Values from experiment

Measurements on RbCrI3 (powder, γ, 1.2 K) yield a monoclinic angle β of 96.88 °.
By experiment, one obtains for Tl6As15S25 (imhofite) a monoclinic angle β of 108.28 °.
Measurements on Ce4B2N5 (monoclinic) yield a monoclinic angle β of 129.7 °.
By experiment, one obtains for Cu2(AsO4)Cl a monoclinic angle β of 91.12 °.